Experimental results

Mg0.88Fe0.12SiO3 (perovskite, isothermal, fit includes earlier MgSiO3 data to 10 GPa, 298 K) | experimental | bulk modulus 266 GPa
KBr (adiabatic, 673 K) | experimental | bulk modulus 13 GPa